Reported measurements

compound, source, unit cell
"LiTiPO4F (powder, tavorite)", measured, "a = 5.199 Å, b = 5.314 Å, c = 7.243 Å"
BaBiO3 (monoclinic), measured, "a = 6.191 Å, b = 6.145 Å, c = 8.678 Å"
Tl4SiS4 (monoclinic), measured, "a = 12.518 Å, b = 11.241 Å, c = 7.567 Å"
Mg3(PO4)2(H2O)8 (bobierrite), measured, "b = 27.654 Å, c = 4.639 Å"